Laboratory data

composition	thermal conductivity (experimental) [W/(m K)]
Mo (373 K)	146
Cu (fcc)	397